{"formula": "Fe (Im-3m, bcc)", "source": "experimental", "saturation moment per atom [μB]": 2.23}
{"formula": "RbMnFe(CN)6 (powder, low-temperature tetragonal, 3 K)", "source": "experimental", "saturation moment per atom [μB]": 0.24}
{"formula": "Lu2Fe17", "source": "experimental", "saturation moment per atom [μB]": 1.83}
{"formula": "Mn3O4 (body-centred tetragonal)", "source": "experimental", "saturation moment per atom [μB]": 0.264}
{"formula": "Fe (bulk)", "source": "experimental", "saturation moment per atom [μB]": 2.22}
{"formula": "Li0.3Zn0.4Fe2.3O4", "source": "experimental", "saturation moment per atom [μB]": 0.629}
{"formula": "Li0.5Fe2.5O4 (spinel)", "source": "experimental", "saturation moment per atom [μB]": 0.371}
{"formula": "LaCo5 (P6/mmm, CaCu5 type, 4.2 K)", "source": "experimental", "saturation moment per atom [μB]": 1.18}
{"formula": "Ni0.9804Al0.0196 (extrapolated to 0 K, 0 K)", "source": "experimental", "saturation moment per atom [μB]": 0.54}
{"formula": "Pt0.974Co0.026", "source": "experimental", "saturation moment per atom [μB]": 0.087}
{"formula": "GdCo3B2", "source": "experimental", "saturation moment per atom [μB]": 1.15}
{"formula": "Pr2Co11Fe6 (77 K)", "source": "experimental", "saturation moment per atom [μB]": 1.93}